Values from experiment

## Li3PO4 (powder, β, 1s, C 1s at 284.7 eV, for Li)
Measured results
core-level binding energy: 54.8 eV

## Cr (L3 (2p3/2), for Cr)
Measured results
core-level binding energy: 574.5 eV

## HB (hydrogen boride sheets, B 1s, B-H-B bonding site, pristine sheets, for B)
Measured results
core-level binding energy: 187.5 eV

## Ni(OH)2 (film, 1s, fitted component of Ni coating surface, for O)
Measured results
core-level binding energy: 530.8 eV

## Eu2O3 (3d5/2, for Eu)
Measured results
core-level binding energy: 1136.3 eV

## Lu (5s, for Lu)
Measured results
core-level binding energy: 57.3 eV

## TiB2 (film, Ti 2p, formed in surface of annealed B-implanted Ni-Ti alloy, for Ti)
Measured results
core-level binding energy: 454.4 eV

## Nb (Nb 3d5/2, for Nb)
Measured results
core-level binding energy: 202.4 eV

## TiB2 (Ti 2p3/2, C 1s = 284.6 eV, in Ti+BN heated at 1400 °C, for Ti)
Measured results
core-level binding energy: 454.5 eV

## TiO2 (film, 1s, surface carrying Pt deposit (Pt/Ti 0.1), reduced in Ar at 550 C, for O)
Measured results
core-level binding energy: 530 eV

## Mo (3d3/2, for Mo)
Measured results
core-level binding energy: 231 eV

## La0.6Sr0.4Co0.2Fe0.8O3 (ceramic, O 1s, bulk oxide component from curve fit, oxygen-deficient (3-delta), for O)
Measured results
core-level binding energy: 528.5 eV